{"formula": "Sb2O3 (film, at 366 nm, evaporated film)", "source": "experimental", "refractive index": 2.2}
{"formula": "Pb2(UO2)3(PO4)2(OH)4(H2O)3 (at 589 nm, dumontite, least principal value)", "source": "experimental", "refractive index": 1.9}
{"formula": "SbNbO4 (at 589 nm, stibiocolumbite, greatest principal value)", "source": "experimental", "refractive index": 2.5}
{"formula": "CaCO3 (R-3c, at 589 nm, calcite, natural, post-ore stage, along c)", "source": "experimental", "refractive index": 1.5}
{"formula": "NaAl3(PO4)2(OH)4 (at 589 nm, brazilianite, middle principal value)", "source": "experimental", "refractive index": 1.6}
{"formula": "Fe2TiO5 (at 589 nm, pseudobrookite)", "source": "experimental", "refractive index": 2.4}
{"formula": "HgO (at 589 nm, orthorhombic, least principal value, 298 K)", "source": "experimental", "refractive index": 2.4}
{"formula": "BAsO4 (at 589 nm, tetragonal, in the basal plane)", "source": "experimental", "refractive index": 1.7}
{"formula": "MgF2 (polycrystal, at 6238 nm)", "source": "experimental", "refractive index": 1.3}
{"formula": "TiO2 (P42/mnm, at 589 nm, rutile, along c)", "source": "experimental", "refractive index": 2.9}
{"formula": "TiO2 (P42/mnm, at 623 nm, rutile, in the basal plane)", "source": "experimental", "refractive index": 2.6}
{"formula": "Se (trigonal, zero-frequency limit, electronic part only, along c, 298 K)", "source": "experimental", "refractive index": 3.4}
{"formula": "CaCO3 (R-3c, at 486.1 nm, calcite, relative to air, in the basal plane, 298 K)", "source": "experimental", "refractive index": 1.7}
{"formula": "SiO2 (amorphous, at 61.99 nm, glass)", "source": "experimental", "refractive index": 0.86}
{"formula": "Al2(SO4)(OH)4(H2O)5 (at 589 nm, meta-aluminite, middle principal value)", "source": "experimental", "refractive index": 1.5}
{"formula": "K3Li2Nb5O15 (at 633 nm, tetragonal tungsten bronze, in the basal plane, 298 K)", "source": "experimental", "refractive index": 2.3}
{"formula": "C (monolayer, at 550 nm, graphene)", "source": "experimental", "refractive index": 3}
{"formula": "CrN (film, at 800 nm, carlsbergite)", "source": "experimental", "refractive index": 2.4}
{"formula": "KCl (at 250 nm)", "source": "experimental", "refractive index": 1.6}
{"formula": "Ag (at 400 nm)", "source": "experimental", "refractive index": 0.075}
{"formula": "CaLa2S4 (long-wavelength electronic limit n_inf, extrapolated)", "source": "experimental", "refractive index": 2.6}
{"formula": "S (at 589 nm, orthorhombic (rhombic), least principal value)", "source": "experimental", "refractive index": 2}
{"formula": "BN (at 540-2400 GHz, in the basal plane)", "source": "experimental", "refractive index": 2.1}
{"formula": "Sr0.6Ba0.4Nb2O6 (at 514.5 nm, tungsten bronze, in the basal plane)", "source": "experimental", "refractive index": 2.4}